Experimental results

HgS (hexagonal, 298 K) | experimental | standard entropy 81.6 J/(mol K)
ThS (corrected to stoichiometric ThS, 298 K) | experimental | standard entropy 69.81 J/(mol K)
SrWO4 (298 K) | experimental | standard entropy 133.9 J/(mol K)
SnO (298 K) | experimental | standard entropy 56.6 J/(mol K)
AgGaS2 (298 K) | experimental | standard entropy 145.1 J/(mol K)
Sm (α, 298 K) | experimental | standard entropy 69.58 J/(mol K)
ZnTe (F-43m, zincblende, 298 K) | experimental | standard entropy 77.8 J/(mol K)
GaF3 (298 K) | experimental | standard entropy 96 J/(mol K)
InBr3 (298 K) | experimental | standard entropy 175.7 J/(mol K)
Be(OH)2 (α, 298 K) | experimental | standard entropy 51.9 J/(mol K)
LiAlSi2O6 (α-spodumene, 298 K) | experimental | standard entropy 129 J/(mol K)
PuOCl | experimental | standard entropy 104.2 J/(mol K)
MgAl2(PO4)2(OH)2 (lazulite, synthetic, heat capacity extrapolated below 35 K, 298 K) | experimental | standard entropy 204 J/(mol K)
SiO2 (crystal II, 298.15 K) | experimental | standard entropy 41.46 J/(mol K)
Ce2S3 (cubic, 298 K) | experimental | standard entropy 180.3 J/(mol K)
NbO (298 K) | experimental | standard entropy 50.242 J/(mol K)
Ni5P2 (298 K) | experimental | standard entropy 184.9 J/(mol K)
CoCl2 (298 K) | experimental | standard entropy 106.6 J/(mol K)
HBO2 (monoclinic, 298 K) | experimental | standard entropy 38 J/(mol K)
TeO2 (298 K) | experimental | standard entropy 73.7 J/(mol K)
Au2O3 (cubic, 298.15 K) | experimental | standard entropy 134 J/(mol K)
NaCl (Fm-3m, halite, 298 K) | experimental | standard entropy 72.13 J/(mol K)
CrN (cubic, 298 K) | experimental | standard entropy 37.7 J/(mol K)
SbBr3 (298 K) | experimental | standard entropy 210.1 J/(mol K)